Reported measurements

Experiment gives Gd3Sc2Ga3O12 (Ia-3d, garnet, Cr and Nd co-doped) a density of 6.44 g/cm³.